{"formula": "TaSnS2 (P63/mmc, powder, for Ta-S)", "source": "lab-measured", "bond length [Å]": 2.5}
{"formula": "KBaBP2O8 (I-42d, longer P-O bond, O(2) bridging to B, for P-O, 298 K)", "source": "lab-measured", "bond length [Å]": 1.6}
{"formula": "TlBa1.9(Ca0.95Tl0.05)2Cu3O9 (P4/mmm, Tl-1223, apical oxygen, displaced Tl site, for Tl-O, 298 K)", "source": "lab-measured", "bond length [Å]": 2.1}
{"formula": "RhSb3 (Im-3, skutterudite, shorter side of pnicogen rectangle, for Sb-Sb)", "source": "lab-measured", "bond length [Å]": 2.8}
{"formula": "TmS (Fm-3m, NaCl type (B1), for Tm-S)", "source": "lab-measured", "bond length [Å]": 2.7}
{"formula": "Na2O (Fm-3m, anti-fluorite, for Na-O)", "source": "lab-measured", "bond length [Å]": 2.4}
{"formula": "MnCl2(H2O)2 (C2/m, monoclinic, CoCl2·2H2O type, shorter of two Mn-Cl distances, for Mn-Cl, 298 K)", "source": "lab-measured", "bond length [Å]": 2.5}
{"formula": "Rb (for Rb-Rb)", "source": "lab-measured", "bond length [Å]": 4.8}
{"formula": "WO2Cl2 (shortest of four unequal W-O distances, for W-O)", "source": "lab-measured", "bond length [Å]": 1.6}
{"formula": "CsMnF4 (short axial bond, for Mn-F, 24.3 K)", "source": "lab-measured", "bond length [Å]": 1.8}
{"formula": "K2PbCu(NO2)6 (for Cu-N)", "source": "lab-measured", "bond length [Å]": 2.1}
{"formula": "Ni2SiO4 (Pnma, olivine, mean of SiO4 tetrahedron, for Si-O)", "source": "lab-measured", "bond length [Å]": 1.6}
{"formula": "Fe (γ, fcc, high-temperature phase, stable below 1400 C, for Fe-Fe)", "source": "lab-measured", "bond length [Å]": 2.6}
{"formula": "Tl2Ba2CuO6 (I4/mmm, tetragonal Tl-2201, annealed in N2, quenched from 873 K, Tc 85 K, slightly oxygen deficient, for Tl-O)", "source": "lab-measured", "bond length [Å]": 1.9}
{"formula": "Mg2SiO4 (Pnma, forsterite, Mg(2)-O(3), two shorter bonds, for Mg-O)", "source": "lab-measured", "bond length [Å]": 2.1}
{"formula": "Tl2Mo6Se6 (hexagonal chain compound, for Tl-Se)", "source": "lab-measured", "bond length [Å]": 3.4}
{"formula": "Fe2P2S6 (C2/m, for P-S)", "source": "lab-measured", "bond length [Å]": 2}
{"formula": "ZrO2 (monoclinic, bond IIb of ZrO7 polyhedron, for Zr-O)", "source": "lab-measured", "bond length [Å]": 2.2}
{"formula": "FeP4 (orthorhombic high-pressure (p), average, P atoms with three P neighbours, for P-P)", "source": "lab-measured", "bond length [Å]": 2.2}
{"formula": "KMgF3 (Pm-3m, cubic perovskite, for Mg-F)", "source": "lab-measured", "bond length [Å]": 2}
{"formula": "NbSe3 (P21/m, monoclinic, shortest anion-anion pair, for Se-Se)", "source": "lab-measured", "bond length [Å]": 2.4}
{"formula": "KH3(SeO4)2 (mean Se-O to non-hydroxyl oxygen, H2SeO4 unit, for Se-O)", "source": "lab-measured", "bond length [Å]": 1.6}
{"formula": "Au3Sb4Y3 (I-43d, for Au-Sb)", "source": "lab-measured", "bond length [Å]": 2.8}
{"formula": "Li2Te (for Li-Te)", "source": "lab-measured", "bond length [Å]": 2.8}